Values from experiment

As measured, UPt3 (hexagonal) is found to have an elastic constant C66 of 83.6 GPa.
SiC (P63mc, 6H) was studied experimentally, and its elastic constant C66 equals 204 GPa.
As measured, Mg1.834Fe0.166SiO4 (olivine) is found to have an elastic constant C66 of 79.3 GPa.